| composition | Vickers hardness [GPa], experimental |
|---|---|
| (ZrO2)0.97(Y2O3)0.03 (P42/nmc, ceramic, tetragonal, microwave sintered, 3-4% porosity, 200 g load) | 12.6 |
| Ta (Im-3m, bcc (A2)) | 0.873 |
| Mg0.78Al0.75B14 (ceramic, hot pressed, 1 kg load, 3.9 wt% spinel and 0.5 wt% Al present) | 22.1 |
| Nb4AlC3 (ceramic, spark plasma sintered, minor Al3Nb impurity) | 3.7 |
| (ZrO2)0.83(TiO2)0.1(Y2O3)0.07 (ceramic, fully stabilized, dense transparent, grain size 130 um, 295 K) | 12.3 |
| YbB6 (load 490 mN) | 25.5 |
| C (Fd-3m, (001) face, diamond, synthetic, 20 ppm nitrogen, indenter diagonals along <100>, along [100]) | 106 |
| (ZrO2)0.98(Y2O3)0.02 (ceramic, pulsed current sintered 1500 C 1 min, 99.1% dense, minor Al2O3) | 12.4 |
| Al2O3 (ceramic, grain size 5 um, 98% dense, 10 N load) | 15 |
| BeO (ceramic, 99% pure) | 12 |
| Al6Si2O13 (ceramic, mullite) | 11.96 |
| CaSO4(H2O)2 (gypsum) | 0.3 |
| NbB2 | 25.48 |
| Si5.8Al0.2O0.2N7.8 (ceramic, β-sialon, sintered with Y2O3 additive, about 98% dense, 298 K) | 17.5 |
| Zr0.949Y0.051O1.974 (ceramic, tetragonal, 4.7 wt% yttria, 99% dense, 1 kg load, 15 s, 773 K) | 4 |
| Al2O3 (ceramic, 1273 K) | 7 |